Values from experiment

Q: What melting point has been measured for InP (under 27 atm dissociation pressure)?
A: 1062 °C.

Task: give the experimental result for NaAlO2.
Answer: melting point 1800 °C

Q: What melting point has been measured for K2S5?
A: 211 °C.

Task: give the experimental result for AgI (α).
Answer: melting point 557 °C

Q: What melting point has been measured for LiAlO2 (tetragonal)?
A: 1700 °C.

Q: What melting point has been measured for Pd3Be2 (incongruent)?
A: 1170 °C.

Q: What melting point has been measured for SrO?
A: 2640 °C.

Task: give the experimental result for Bi2Se3.
Answer: melting point 710 °C